{"formula": "NiHg4", "source": "experimental", "formation enthalpy [kcal/mol]": -2.4}
{"formula": "Mn3(PO4)2 (298 K)", "source": "experimental", "formation enthalpy [kcal/mol]": -736}
{"formula": "Na5P3O10 (II, 298 K)", "source": "experimental", "formation enthalpy [kcal/mol]": -1060}
{"formula": "Na2Si2O5 (298.15 K)", "source": "experimental", "formation enthalpy [kcal/mol]": -591}